According to lab measurements, TlBr (Pm-3m, CsCl type) has a band gap of 2.7 eV. In the laboratory, GaAs (direct, 0 K) shows a band gap of 1.5 eV. In the laboratory, GaP (extrapolated to 0 K from temperature-dependence fit, 0 K) shows a band gap of 2.3 eV. According to lab measurements, CdTe (approximate) has a band gap of 1.4 eV. In the laboratory, CsCdGdSe3 ((010) face, orthorhombic) shows a band gap of 2.6 eV. In the laboratory, NiI2 (charge-transfer gap) shows a band gap of 1.7 eV. According to lab measurements, Al0.3Ga0.7As (extrapolated to 0 K, 0 K) has a band gap of 1.9 eV. According to lab measurements, Cu2O (yellow exciton series limit, dipole-forbidden direct gap, exciton absorption spectroscopy, 4.2 K) has a band gap of 2.2 eV. In the laboratory, Pb0.8Sn0.2Te (Fm-3m, NaCl type, direct, at L, 77 K) shows a band gap of 0.1 eV. According to lab measurements, SiC (15R1 (cchch stacking)) has a band gap of 3.0 eV. In the laboratory, CaSe (Fm-3m, NaCl type, indirect, X conduction band to Γ valence band, 2 K) shows a band gap of 3.9 eV. According to lab measurements, NaNbO3 (orthorhombic perovskite) has a band gap of 3.5 eV.